Experimental results

By experiment, one obtains for CeO2 (Fm-3m, fluorite, 298.15 K) a formation enthalpy of -1090 kJ/mol.